Laboratory data

composition	density (measured) [g/cm³]
CdS (greenockite)	4.8
ZnS (hexagonal (6mm))	3.98
Mg3Si2O5(OH)4 (serpentine, specific gravity of mineral)	2.5
RbNiF3 (P63/mmc, powder, 6H, X-ray density)	4.74